Reported measurements

[lab-measured] Cu2(OH)3Cl (at 589 nm, clinoatacamite, greatest principal value): refractive index = 1.848
[lab-measured] PbCl2 (at 589 nm, cotunnite): refractive index = 2.217
[lab-measured] Na2Fe(SO4)2(H2O)4 (at 589 nm, middle principal value): refractive index = 1.513
[lab-measured] C (Fd-3m, diamond, stated as averaged over solar spectrum): refractive index = 2.419